Laboratory data

By experiment, one obtains for Cr (for C, 1473 to 1773 K) a diffusion prefactor D0 of 0.009 cm²/s.
By experiment, one obtains for GaAs (for Cr) a diffusion prefactor D0 of 4300 cm²/s.
By experiment, one obtains for Fe (polycrystal, γ, for Cr, 1223 to 1673 K) a diffusion prefactor D0 of 11 cm²/s.
Measurements on Si0.8Ge0.2 (film, relaxed, for As, 1155 to 1393 K) yield a diffusion prefactor D0 of 30 cm²/s.
Measurements on Mg2NiH4 (β, for H, 300 to 430 K) yield a diffusion prefactor D0 of 0.00042 cm²/s.
Measurements on V0.985Zr0.015 (polycrystal, for V, 1578 to 1888 K) yield a diffusion prefactor D0 of 68 cm²/s.
Measurements on Fe0.9853Mo0.0147 (polycrystal, paramagnetic range, for Fe, 953 to 1173 K) yield a diffusion prefactor D0 of 48 cm²/s.
Measurements on Ag0.9013Pd0.0987 (for Ag, 988 to 1215 K) yield a diffusion prefactor D0 of 0.12 cm²/s.